Experimental results

[lab-measured] Mo (at 436 nm, bulk sample): refractive index = 3
[lab-measured] H2O (at 589 nm, ice, hexagonal, along c): refractive index = 1.3
[lab-measured] Mg2UO2(CO3)3(H2O)18 (at 589 nm, middle principal value): refractive index = 1.5
[lab-measured] ZnO (film, at 550 nm, crystalline film, substrate 30 C): refractive index = 2.1
[lab-measured] KCaAl3Si3O12(H2O)5 (at 589 nm, willhendersonite, natural, from Mayen, least principal value): refractive index = 1.5
[lab-measured] CaB3O4(OH)3(H2O) (at 589 nm, colemanite, anisotropic crystal): refractive index = 1.6
[lab-measured] Ca(UO2)4(AsO4)2(OH)4(H2O)6 (at 589 nm, arsenuranylite, least principal value): refractive index = 1.7
[lab-measured] CaF2 (Fm-3m, at 589 nm, fluorite): refractive index = 1.4
[lab-measured] LiNbO3 (at 589 nm, along c): refractive index = 2.2
[lab-measured] LiCl (Fm-3m, at 589 nm, NaCl type, 291 K): refractive index = 1.7
[lab-measured] Ca2Fe(CN)6(H2O)12 (at 589 nm, middle principal value): refractive index = 1.6
[lab-measured] Ge (Fd-3m, at 800 nm, diamond, 300 K): refractive index = 4.7